Gap
- Hg3K: 0 eV
- BaHgGeSe4: 2.49 eV